E_g(strontium gallate) = 4.7 eV. SrZnSnS₄ has a 2.83 eV forbidden gap.